Laboratory data

Rh2MnPb (Fm-3m, L2_1 Heusler) by measurement -> Curie temperature 335 K
Fe0.91Cr0.09 (Im-3m, ferrite (bcc)) by measurement -> Curie temperature 1025 K
Fe2CrO4 (spinel) by measurement -> Curie temperature 473 K
CaBaCo4O7 (ferrimagnet) by measurement -> Curie temperature 64 K